Measured properties

Measurements on Th3Si5 (hexagonal) yield a melting point of 1750 °C. Measurements on H2S4 yield a melting point of -85 °C.